{"formula": "Na0.47Bi0.47Ba0.06TiO3 (film, approximate, 100 Hz-1 MHz, polycrystalline film grown at 650 C on Pt, 298 K)", "source": "experimental", "static permittivity": 1000}
{"formula": "Pb0.988(Ti0.48Zr0.52)0.976Nb0.024O3 (ceramic, poled, constant strain (clamped), along a)", "source": "experimental", "static permittivity": 916}